Reported measurements

By experiment, one obtains for FePO4(H2O)2 (at 589 nm, strengite, least principal value) a refractive index of 1.71.

Measurements on Al2Si4O10(OH)2 (at 589 nm, pyrophyllite, least principal value, 298 K) yield a refractive index of 1.552.

By experiment, one obtains for CaAlB3O7 (at 589 nm, johachidolite, single value) a refractive index of 1.717.

Measurements on Ag3AsS3 (R3c, at 4620 nm, proustite, along c, 293 K) yield a refractive index of 2.5178.

Measurements on GeO2 (amorphous, at 589 nm) yield a refractive index of 1.616.

Measurements on NH4NO3 (at 589 nm, ammonia-niter, orthorhombic, greatest principal value) yield a refractive index of 1.637.

Measurements on TiO2 (P42/mnm, at 1014 nm, rutile, in the basal plane, 293 K) yield a refractive index of 2.484.

By experiment, one obtains for NaAlSi3O8 (at 589 nm, albite, greatest principal value) a refractive index of 1.538.

By experiment, one obtains for Mn2(AsO4)(OH) (at 589 nm, sarkinite, middle principal value) a refractive index of 1.8065.

Measurements on Al2O3 (film, representative value for 1-8 um) yield a refractive index of 1.7.

By experiment, one obtains for Cs4CaV10O28(H2O)12 (at 589 nm, greatest principal value) a refractive index of 1.87.

By experiment, one obtains for BaMg(CO3)2 (R32, at 589 nm, norsethite, along c) a refractive index of 1.519.